formula	activation energy of diffusion (experimental) [kcal/mol]
Na2Si4O9 (amorphous, glass, self-diffusion, for Na, 573 to 688 K)	19.3
Fe (Fm-3m, γ, for H, 1173 to 1673 K)	9.95
Te (polycrystal, for Tl, 633 to 703 K)	41
Al0.268Ni0.732 (polycrystal, for Ni, 1173 to 1573 K)	71.73
Zr0.9946Sn0.0054 (for Sn, 1273 to 1523 K)	43
AgMg (β, for Mg, 823 to 1074 K)	47.5
Cu0.795Sn0.205 (for Cu, 713 to 848 K)	30.9
UO2 (polycrystal, for Y, 1423 to 1723 K)	46.4
In (for Ag, in the basal plane, 298 to 413 K)	12.8
Co (ferromagnetic, 808 C to Curie point, for Zn)	63.7
Ni (polycrystal, for Cu, 1323 to 1633 K)	61.7
Cu0.69Zn0.31 (α, for Zn, 853 to 1178 K)	40.7
GaSb (F-43m, zinc blende, for Te, 593 to 923 K)	27.7
Al (for Co, 695 to 927 K)	41.74
Co0.6Ga0.4 (polycrystal, for Co)	62.07
TiO2 (polycrystal, for Fe, 1043 to 1273 K)	55.4
Al (for Mg, 667 to 928 K)	31.15
Ge (for Ge, 1039 to 1201 K)	68.5
SiO2 (amorphous, vitreous silica, Infrasil fused quartz, for Na, 523 to 846 K)	25.8
Fe (polycrystal, γ, for Co, 1413 to 1633 K)	72.1
Cu (Fm-3m, fcc, for Fe)	51.8
Li (polycrystal, 92.5% purity, for Au, 320 to 426 K)	10.49
Fe0.6Pt0.4 (polycrystal, for Pt, 1053 to 1693 K)	69.2
Fe (Fm-3m, gamma, chemical diffusion, 0-0.59 at% Mo, for Mo, 1423 to 1533 K)	59